Experimental results

Si (diamond, 300 K) was studied experimentally, and its static permittivity equals 11.9.
As measured, Sr8Ce2Ti11O34 (ceramic, at microwave frequency) is found to have a static permittivity of 167.
(Mg0.95Zn0.05)2TiO4 (ceramic, microwave frequency) was studied experimentally, and its static permittivity equals 15.48.
ZrO2 (film, reactively sputtered oxide) was studied experimentally, and its static permittivity equals 25.